Experimental results

Pb(Lu0.5Nb0.5)O3 (monoclinic) was studied experimentally, and its unit cell equals a = 4.152 Å. Pb0.5NbO3 (close to tetragonal tungsten bronze, 843 K) was studied experimentally, and its unit cell equals a = 12.46 Å, c = 3.907 Å. As measured, AlSb (cF8) is found to have a unit cell of a = 6.09 Å. CaS (cubic) was studied experimentally, and its unit cell equals a = 5.69 Å.